Experimental results

- Cs2HfI6 (Fm-3m, K2PtCl6 type): unit cell (experimental) a = 11.609 Å
- NdBa2HfO5.5 (Fm-3m): unit cell (experimental) a = 8.352 Å
- PuAl2 (Fd-3m, MgCu2 type): unit cell (experimental) a = 7.815 Å
- SbTeI (monoclinic): unit cell (experimental) a = 14.55 Å, b = 4.23 Å, c = 13.72 Å
- NaCa2Si4O10F (agrellite): unit cell (experimental) a = 7.759 Å, b = 18.946 Å, c = 6.986 Å
- ZnSe: unit cell (experimental) a = 5.7 Å
- Cu0.65Pb0.78Bi11.5S14.93Se3.07 (pekoite): unit cell (experimental) a = 11.472 Å, c = 4.016 Å
- Sr2FeMoO6 (I4/m, tetragonal double perovskite, 11.69% Fe/Mo antisite defects): unit cell (experimental) a = 5.574 Å, c = 7.899 Å
- Hg0.8Ru0.2Ba2CuO4.2 (powder, 1201): unit cell (experimental) a = 3.879 Å, c = 9.473 Å
- U3Rh3Sb4 (I-43d, Y3Au3Sb4 type): unit cell (experimental) a = 9.531 Å
- GdAs (298 K): unit cell (experimental) a = 5.862 Å
- Nb3Si (Pm-3n, A15): unit cell (experimental) a = 5.091 Å
- TlF3 (orthorhombic): unit cell (experimental) a = 5.8 Å, b = 6.97 Å, c = 4.84 Å
- KCu4Se3 (P4/mmm): unit cell (experimental) a = 4.019 Å, c = 9.72 Å
- Ta3N5 (orthorhombic): unit cell (experimental) a = 3.893 Å, b = 10.264 Å, c = 10.284 Å
- NpFe4P12 (Im-3, filled skutterudite): unit cell (experimental) a = 7.77 Å
- AgLa5Se8 (I-43d, cubic, Th3P4 type): unit cell (experimental) a = 9.034 Å
- K7Th6F31 (R-3): unit cell (experimental) a = 15.32 Å
- Sc0.92I2 (P-3m1, CdI2 type): unit cell (experimental) a = 4.085 Å, c = 6.982 Å
- K0.46Bi0.46Ba0.08TiO3 (P4mm, ceramic, tetragonal perovskite, 298 K): unit cell (experimental) c = 4.02 Å
- SiO2 (silica-ZSM-5 (MFI), porosil framework, may contain organic template): unit cell (experimental) a = 20.1 Å, b = 19.9 Å, c = 13.4 Å
- Tl2Ba2CaCu2O8 (tetragonal 2212): unit cell (experimental) a = 3.85 Å, c = 29.4 Å
- Nb3Ir (Pm-3n, A15): unit cell (experimental) a = 5.135 Å
- HV2O4 (orthorhombic): unit cell (experimental) a = 4.8 Å, b = 9.63 Å, c = 2.93 Å
- AmF3 (DO6, small cell, a smaller by sqrt(3)): unit cell (experimental) a = 4.08 Å, c = 7.24 Å
- Mn (cubic): unit cell (experimental) a = 8.93 Å
- ZnSb2O4 (P42/mbc, schafarzikite type): unit cell (experimental) a = 8.527 Å, c = 5.942 Å
- Fe1.74Ti1.26O5 (pseudobrookite, 298 K): unit cell (experimental) a = 9.787 Å, b = 9.965 Å, c = 3.734 Å
- CeFe4B4 (P4/ncc, tetragonal, approximate): unit cell (experimental) a = 7.1 Å, c = 27.4 Å
- ZnK2(PO3)4: unit cell (experimental) a = 11.12 Å, b = 12.55 Å, c = 7.679 Å
- ZrHg (CuAu type): unit cell (experimental) a = 3.15 Å, c = 4.17 Å
- Na0.46Bi0.46Ba0.08TiO3 (P4mm, ceramic, tetragonal perovskite): unit cell (experimental) a = 3.875 Å, c = 3.923 Å